PbNi0.1667Nb0.3333Ti0.35Zr0.15O3 (ceramic, at 1 kHz) | experimental | static permittivity 5540
TiO2 (film, film from alkoxide hydrolysis) | experimental | static permittivity 80
PbNb2O6 | experimental | static permittivity 220
RbHSO4 (tensor component 11, at 100 kHz, along a, 298 K) | experimental | static permittivity 7